Ca2Al2O5(H2O)5 (R-3m, trigonal, 6R polytype) by measurement -> unit cell a = 5.75 Å, c = 52.2 Å
NH4I (γ, B25 type) by measurement -> unit cell a = 6.19 Å, c = 4.38 Å
MnBe2 (P63/mmc, C14) by measurement -> unit cell a = 4.24 Å, c = 6.92 Å
CaB2O4 (IV (cubic)) by measurement -> unit cell a = 9.008 Å
ZnCo2O4 (Fd-3m, spinel) by measurement -> unit cell a = 8.06 Å
KLi2AlSi4O10F2 (polylithionite-1M) by measurement -> unit cell a = 5.186 Å, b = 8.968 Å, c = 10.029 Å
Cu3BiS3 (wittichenite) by measurement -> unit cell a = 7.72 Å, b = 10.4 Å, c = 6.72 Å
TiC (Fm-3m, NaCl type) by measurement -> unit cell a = 4.338 Å
LaCo2B2 (I4/mmm, 298 K) by measurement -> unit cell c = 10.225 Å
HfSi2 (rhombic) by measurement -> unit cell a = 3.677 Å, b = 14.55 Å, c = 3.649 Å
CaHfF6 (ordered ReO3 type, cubic, 298 K) by measurement -> unit cell a = 8.462 Å
Dy2O3 (monoclinic, precipitate in Ti alloy) by measurement -> unit cell a = 13.87 Å, b = 3.518 Å, c = 8.589 Å
Cs2O (R-3m, anti-CdCl2 type) by measurement -> unit cell a = 4.256 Å, c = 18.99 Å
H2O (P63/mmc, ice) by measurement -> unit cell a = 4.498 Å, c = 7.338 Å
Au0.75Cd0.05Zn0.20 (powder, α1, faulted L1_2-type) by measurement -> unit cell a = 4.023 Å, c = 4.092 Å
Al5Os (decagonal quasicrystal, rounded period along tenfold axis, along c) by measurement -> unit cell c = 16 Å
Ag5Cd8 (γ-brass) by measurement -> unit cell a = 10.002 Å
Al60.3Cu30Fe9.7 (O orthorhombic approximant) by measurement -> unit cell a = 32.16 Å, b = 116.34 Å, c = 19.85 Å
MgTl (cP2) by measurement -> unit cell a = 3.64 Å
NaCaB5O8(OH)2(H2O)3 (tuzlaite) by measurement -> unit cell a = 6.506 Å, b = 13.28 Å, c = 11.462 Å
CsHgBr3 (E2_1 (perovskite type), listed as cubic) by measurement -> unit cell a = 5.78 Å
SrTiO3 (substrate) by measurement -> unit cell a = 3.905 Å
Ti2AlN (hexagonal H phase) by measurement -> unit cell c = 13.619 Å
SrHfO3 (perovskite (E2_1), indexed as cubic perovskite type) by measurement -> unit cell a = 4.08 Å